Laboratory data

formula	unit cell (measured)
Ag0.25Au0.25Pd0.5 (0 °C intercept of fit to measurements from about 25 °C upwards, 273 K)	a = 3.976 Å